The band gap of ZrRuAs is 0 eV, as it is metallic.

ZrI2 is known to have a band gap of 0.1 eV.